- UOSe (tetragonal): unit cell (measured) a = 3.904 Å, c = 6.982 Å
- CuGaSnSe4 (film, sphalerite cell, spray-pyrolysed): unit cell (measured) a = 5.62 Å
- RbTa2O5F (Fd-3m, powder, pyrochlore-related, 298 K): unit cell (measured) a = 10.49 Å
- Sn (I41/amd, tetragonal (A5)): unit cell (measured) a = 5.81 Å
- Na2Fe5Si8O22(OH)2 (riebeckite): unit cell (measured) b = 18.023 Å, c = 5.316 Å
- CuAg2PbBi6S13 (mummeite): unit cell (measured) a = 13.47 Å, b = 4.06 Å, c = 21.63 Å
- KAlP2O7 (monoclinic): unit cell (measured) b = 9.662 Å
- Mo2N (γ-Mo2N cubic): unit cell (measured) a = 4.163 Å
- Mg2B2O5 (suanite): unit cell (measured) a = 12.31 Å, b = 3.12 Å, c = 9.2 Å
- LaH2.39 (fcc): unit cell (measured) a = 5.63 Å
- SrFe12O19 (P63/mmc, magnetoplumbite): unit cell (measured) a = 5.885 Å
- Cr2O3 (R-3c, corundum, 1943 K): unit cell (measured) a = 5.032 Å, c = 13.765 Å
- HfSi (FeB type): unit cell (measured) a = 6.855 Å, b = 3.753 Å, c = 5.191 Å
- Ca0.7Sr0.3F2 (298 K): unit cell (measured) a = 5.569 Å
- MnCl2 (R-3m, powder, CdCl2 type (C19), 298 K): unit cell (measured) a = 3.706 Å, c = 17.569 Å
- (Mn(H2O)4)(Al(PO3(OH))2(OH))(H2O)2 (sinkankasite): unit cell (measured) a = 9.59 Å, b = 9.818 Å, c = 6.86 Å